Experiment gives Au (evaporation energy) a cohesive energy of 92 kcal/mol. Experiment gives Ni (sublimation heat at 0 K with zero-point energy added, 0 K) a cohesive energy of 98.57 kcal/mol.